Reported measurements

KNa22(SO4)9(CO3)2Cl (P63/m, hanksite, measured specific gravity) by measurement -> density 2.6 g/cm³
Sb2O3 (Pccn, valentinite) by measurement -> density 5.8 g/cm³
VF3 (hexagonal) by measurement -> density 3.4 g/cm³
MgHPO4(H2O)7 (C2/c, phosphorroesslerite) by measurement -> density 1.7 g/cm³
Sr4Sn2Se10 (orthorhombic, calculated from X-ray cell, 200 K) by measurement -> density 5.3 g/cm³
Cs2LiYCl6 (Ce-doped) by measurement -> density 3.3 g/cm³
Pb3O2(SO4) (P21/m, α, measured density) by measurement -> density 7.7 g/cm³
NiSO4 (orthorhombic, 298 K) by measurement -> density 4 g/cm³
Yb5In2Sb6 (orthorhombic, calculated from X-ray cell) by measurement -> density 7.9 g/cm³
Tb1.32Pb1.68Ge1.67Se7 (hexagonal, calculated from X-ray cell) by measurement -> density 6.6 g/cm³
Ca2(IO3)2(CrO4) (P21/c, dietzeite) by measurement -> density 3.7 g/cm³
Ca(ClO3)2 (monoclinic) by measurement -> density 2.7 g/cm³
Na2ZnSn2S6 (orthorhombic, calculated from X-ray cell) by measurement -> density 3.2 g/cm³
Mg3Si2O5(OH)4 (serpentine) by measurement -> density 2.5 g/cm³
ZrC (Fm-3m, B1) by measurement -> density 6.6 g/cm³
CdCO3 by measurement -> density 5 g/cm³
Ag1.55Cu0.45S (II, cubic, X-ray density, 389 K) by measurement -> density 6.7 g/cm³
Dy (P63/mmc, hcp) by measurement -> density 8.6 g/cm³
HfC (298 K) by measurement -> density 13 g/cm³
HAl(UO2)4(PO4)4(H2O)40 (uranospathite, tetragonal, calculated from X-ray cell) by measurement -> density 2.5 g/cm³
Na2CrO4(H2O)4 (P21/c, monoclinic) by measurement -> density 1.9 g/cm³
KCl (sylvine, cubic) by measurement -> density 2 g/cm³
CsHgGdSe3 (orthorhombic, calculated from X-ray cell, 153 K) by measurement -> density 6.4 g/cm³
Cu2BaGeS4 (trigonal, experimental density) by measurement -> density 4.3 g/cm³
Nb3SiTe6 (orthorhombic, calculated from X-ray cell) by measurement -> density 7 g/cm³
CaMg(CO3)2 (R-3, dolomite, approximate specific gravity) by measurement -> density 2.9 g/cm³
CuCr2O7(H2O)2 (triclinic) by measurement -> density 2.3 g/cm³
KNO3 (saltpeter, 289 K) by measurement -> density 2.1 g/cm³
Pb0.851Tl0.149 (296 K) by measurement -> density 11 g/cm³
Fe2TiO4 (ulvöspinel, specific gravity of mineral) by measurement -> density 4.8 g/cm³
Al2O3 (γ, spinel type) by measurement -> density 3.6 g/cm³
Cu2Pb2(SeO4)(SeO3)(OH)4 (schmiederite, calculated from X-ray cell) by measurement -> density 5.6 g/cm³